Reported measurements

SnBr2(NH3) was studied experimentally, and its formation enthalpy equals -384 kJ/mol.
K2PdCl6 (298 K) was studied experimentally, and its formation enthalpy equals -1188 kJ/mol.